Reported measurements

In the laboratory, Ba (Im-3m, bcc) shows a heat of fusion of 7.66 kJ/mol.
In the laboratory, Zn shows a heat of fusion of 7.29 kJ/mol.
According to lab measurements, NaNO3 has a heat of fusion of 15.6 kJ/mol.
In the laboratory, Nd shows a heat of fusion of 7.142 kJ/mol.